Values from experiment

Er (P63/mmc, A3 (hcp), for Er-Er, 298 K) by measurement -> bond length 3.467 Å
Cs2CuBr4 (Pnma, orthorhombic, Br(2) site, for Cu-Br) by measurement -> bond length 2.38 Å
ZnF2 (four shorter bonds, for Zn-F) by measurement -> bond length 2.03 Å
Tl2Ba2CuO6 (body-centered tetragonal 2-Tl(n=1), in-plane Cu-O, for Cu-O) by measurement -> bond length 1.93 Å